Values from experiment

Mo0.2Nb0.2Ta0.2V0.2W0.2C (fcc lattice) | lab-measured | Young's modulus 533 GPa
Al (99.5% purity) | lab-measured | Young's modulus 72.7 GPa
Fe (α, minimum over directions, along [100]) | lab-measured | Young's modulus 132.39 GPa
Si3N4 | lab-measured | Young's modulus 323 GPa
Al2O3 (ruby, Cr-doped laser rod) | lab-measured | Young's modulus 352 GPa
Mg (polycrystal, 293 K) | lab-measured | Young's modulus 45 GPa
C60 (fcc fullerene crystal, approximate) | lab-measured | Young's modulus 18 GPa
Cu (polycrystal, cold-rolled textured sheet, along 45 deg to rolling direction) | lab-measured | Young's modulus 106.3 GPa